Reported measurements

In the laboratory, Li14Zn(GeO4)4 (powder, γII-Li3PO4 type) shows a monoclinic angle β of 90.23 °.

According to lab measurements, Pb2SeO5 (monoclinic) has a monoclinic angle β of 115.9 °.

In the laboratory, Na3TlF6 (cryolite type) shows a monoclinic angle β of 90.7 °.

In the laboratory, Ca4Na2Al4(PO4)4O2F6(H2O)5 (morinite) shows a monoclinic angle β of 105.5 °.

In the laboratory, Al3FeSi (γ(AlFeSi), monoclinic) shows a monoclinic angle β of 132 °.

In the laboratory, Ni3(PO4)2(H2O)8 shows a monoclinic angle β of 102.27 °.

In the laboratory, S3N2O2 shows a monoclinic angle β of 97 °.

In the laboratory, SrFe(CN)5NO(H2O)4 shows a monoclinic angle β of 98.4 °.

In the laboratory, LiWVO6 (powder, brannerite-type) shows a monoclinic angle β of 111.83 °.

In the laboratory, Ni3S2 (film, monoclinic (distorted Ni3S2 type, M2 phase), epitaxial on Al2O3(001)) shows a monoclinic angle β of 89.29 °.

In the laboratory, Ca5(AsO3OH)2(AsO4)2(H2O)5 (vladimirite) shows a monoclinic angle β of 82.7 °.

In the laboratory, Sr3GaSb3 (monoclinic) shows a monoclinic angle β of 110 °.

According to lab measurements, LiAl0.05Mn0.95O2 (powder, monoclinic) has a monoclinic angle β of 115.89 °.

In the laboratory, In5Sn0.5S7 (monoclinic) shows a monoclinic angle β of 101.72 °.

According to lab measurements, Ag3Pb6Sb11S24 (ramdohrite, monoclinic) has a monoclinic angle β of 90.179 °.

According to lab measurements, GaTlSnS4 (α, monoclinic) has a monoclinic angle β of 95.267 °.